Measured properties

formula, source, shear modulus [GPa]
"TiO2 (polycrystal, tetragonal, 293 K)", lab-measured, 113
CaCO3, lab-measured, 32
"W (Im-3m, bcc)", lab-measured, 163
Al (fcc), lab-measured, 26
"Ni (Fm-3m, polycrystal, fcc, commercial purity)", lab-measured, 76
Ni (293 K), lab-measured, 74
LiCl, lab-measured, 19
Ti (α), lab-measured, 46